Laboratory data

Experiments find that NiS (millerite, rhombohedral) has a unit cell of a = 9.616 Å, c = 3.152 Å. Experiment gives CdVO3 (orthorhombic, Pnma setting) a unit cell of a = 14.301 Å, b = 3.598 Å, c = 5.204 Å. Experiments find that La2CuO4.1 (orthorhombic) has a unit cell of a = 5.351 Å, b = 5.418 Å, c = 13.171 Å. Experiments find that Ba6Sn7S20 (monoclinic) has a unit cell of a = 24.519 Å, b = 6.355 Å, c = 23.109 Å.